Measured properties

Pr0.28Gd0.08Ca0.64MnO3 (polycrystal, orthorhombic) by measurement -> unit cell a = 5.353 Å, b = 5.366 Å, c = 7.548 Å
SnZr (orthorhombic) by measurement -> unit cell a = 7.433 Å, b = 5.822 Å, c = 5.157 Å
Na3Sc2(PO4)3 (α, monoclinic NASICON type, pseudo-trigonal setting, gamma = 119.86 deg) by measurement -> unit cell a = 8.9 Å, b = 8.9 Å, c = 22.769 Å
PuF6 (orthorhombic) by measurement -> unit cell a = 9.912 Å, b = 8.942 Å, c = 5.206 Å
(PbS)1.14NbS2 (PbS (Q) subcell of misfit layer compound) by measurement -> unit cell a = 5.834 Å, b = 5.801 Å, c = 11.902 Å
TaSi2 (P6222, CrSi2 type, hexagonal) by measurement -> unit cell a = 4.782 Å, c = 6.569 Å
MnSe (Fm-3m, NaCl type) by measurement -> unit cell a = 5.46 Å
Ba0.5Sr0.5Co0.2Fe11.8O19 (ceramic, M-type hexagonal ferrite) by measurement -> unit cell a = 5.89 Å, c = 23.11 Å
NaLaMgWO6 (A- and B-site ordered double perovskite) by measurement -> unit cell a = 7.807 Å, b = 7.816 Å, c = 7.898 Å
Ag4Li2P6O18(H2O)2 by measurement -> unit cell a = 8.408 Å, b = 7.602 Å, c = 7.566 Å
Pb10(PO4)6Cl2 (P63/m, apatite) by measurement -> unit cell c = 7.344 Å
NbFeB (P-62m, ZrNiAl type (ordered Fe2P)) by measurement -> unit cell a = 6.015 Å, c = 3.222 Å
EuF2 (Fm-3m, fluorite type) by measurement -> unit cell a = 5.796 Å
PdTe2 (hexagonal) by measurement -> unit cell a = 4.04 Å, c = 5.11 Å
Ag2Ba6CdSn4S16 (cubic) by measurement -> unit cell a = 14.738 Å
CrCd4(OH)11 (hexagonal) by measurement -> unit cell a = 3.33 Å, c = 23.7 Å
Cr3C2 (D5_10) by measurement -> unit cell a = 11.46 Å, b = 5.52 Å, c = 2.82 Å
Zr (α, hexagonal, α-Zr phase in samples with 0-10 at.% D, 298 K) by measurement -> unit cell a = 3.227 Å, c = 5.157 Å
Ag42.5Ga42.5Yb15 (1/1 approximant, Tsai-type) by measurement -> unit cell a = 14.707 Å
CaSi (orthorhombic) by measurement -> unit cell a = 3.91 Å, b = 4.59 Å, c = 10.8 Å
GdBi (Fm-3m, NaCl type) by measurement -> unit cell a = 6.311 Å
Pb7S2Br10 (hexagonal) by measurement -> unit cell c = 4.319 Å
PuPO4 (monoclinic) by measurement -> unit cell a = 6.73 Å, b = 7 Å, c = 6.42 Å
LaSi by measurement -> unit cell b = 4.02 Å, c = 6.04 Å